Measured properties

ZrSe2 (indirect, E perpendicular to c, optical transmission, 298 K) | experimental | band gap 1.2 eV
SiC (6H, average over anisotropy, 300 K) | experimental | band gap 3.0 eV
PbWO4 (powder) | experimental | band gap 3.9 eV
Ca2Pb (approximate) | experimental | band gap 0.45 eV
GeSe (orthorhombic) | experimental | band gap 1.0 eV
Ti2O3 (semiconducting phase below 390 K) | experimental | band gap 0.2 eV
AlAs (F-43m, zincblende, indirect, extrapolated to 0 K, 0 K) | experimental | band gap 2.24 eV
Ga0.65Al0.35As (at direct-indirect crossover composition, 300 K) | experimental | band gap 1.92 eV
CdS (film, electrodeposited, annealed) | experimental | band gap 2.52 eV
Na3Sb (hexagonal, n-type) | experimental | band gap 1.1 eV
ZnSe (F-43m, zincblende, direct, 300 K) | experimental | band gap 2.67 eV
GaN (hexagonal, direct, 300 K) | experimental | band gap 3.43 eV